| composition | unit cell, experimental |
|---|---|
| Mg3(PO4)2(H2O)8 (vivianite type, synthetic polymorph II) | a = 10.034 Å, b = 13.407 Å, c = 4.657 Å |
| Bi6Zn2Nb4O21 (ceramic, orthorhombic distorted pyrochlore) | a = 7.202 Å, b = 7.603 Å, c = 10.64 Å |
| Pb2NiTeO6 (cubic) | a = 7.97 Å |
| CuF2 (monoclinic) | a = 5.362 Å, b = 4.569 Å, c = 3.309 Å |
| VO (fcc lattice) | a = 4.1 Å |
| Na10Co5Sn5S20(H2O)34 (triclinic, 203 K) | a = 14.712 Å, b = 14.377 Å, c = 17.142 Å |
| Gd4Al2O9 | a = 7.59 Å, b = 10.61 Å, c = 11.12 Å |
| AgCd2GaS4 (orthorhombic) | c = 6.601 Å |
| Na2Zr2SiP2O12 (R-3c, powder, rhombohedral NASICON) | a = 8.935 Å, c = 22.836 Å |
| Ca10(SiO4)3(SO4)3Cl2 (chlorellestadite, hexagonal) | a = 9.677 Å |
| Rb2W6O18 (hexagonal tungsten bronze, approximate value) | a = 7.4 Å, c = 7.6 Å |
| NaPaO3 (GdFeO3 type) | a = 5.82 Å, b = 5.97 Å, c = 8.36 Å |
| BiNa3(P3O9)2(H2O)9 (R-3c) | a = 30.845 Å, c = 13.085 Å |
| Bi3TaO7 (Fm-3m, ceramic, minority phase in Ta-doped Bi0.8Ba0.2FeO3 ceramic) | a = 5.479 Å |
| Ba3.87Sm9.42Ti18O54 (orthorhombic tungsten bronze-type) | a = 12.131 Å, b = 22.271 Å |
| Nb4Si (hexagonal) | a = 3.59 Å, c = 4.46 Å |
| Fe(PO3)2 | a = 9.777 Å, b = 8.994 Å, c = 4.968 Å |
| (PbSe)1.14(NbSe2)1 (powder, orthorhombic misfit layer, NbSe2 sublattice) | a = 6.015 Å, b = 3.456 Å, c = 24.9 Å |
| URe2 (orthorhombic, 293 K) | a = 5.6 Å, b = 9.18 Å, c = 8.46 Å |
| Pb9Sb8S21 (semseyite, monoclinic) | b = 11.936 Å |
| SiC (P63mc, 2H) | a = 3.087 Å, c = 5.039 Å |
| MnRh (Pm-3m, CsCl type (B2)) | a = 3.051 Å |
| MgAl2(PO4)2(OH)2(H2O)8 (gordonite, triclinic) | a = 5.246 Å, b = 10.532 Å, c = 6.975 Å |
| KH2PO4 (I-42d, tetragonal, face-centred cell F-4d2, 8 formula units, 132 K) | a = 10.495 Å |
| DyVB4 (YCrB4 type, 298 K) | a = 5.966 Å, b = 11.58 Å, c = 3.475 Å |
| Re3B (Re3B type) | a = 2.89 Å, b = 9.313 Å, c = 7.258 Å |
| AlPO4 (powder, AlPO4-25, Ibam, Z = 24, 298 K) | a = 15.085 Å, b = 18.761 Å, c = 8.363 Å |
| SmZn (Pm-3m, CsCl type, 298 K) | a = 3.627 Å |
| TmRu3B2 (P6/mmm, hexagonal CeCo3B2 type) | a = 5.461 Å |
| RbCl | a = 6.55 Å |
| NH4NO3 (V) | b = 7.92 Å |
| Pd2Al3 (hexagonal) | a = 4.216 Å, c = 5.166 Å |